The band gap of indium(III) phosphide (InP) is 1.35 eV. V3PN has a band gap of 0 eV. It is a metal.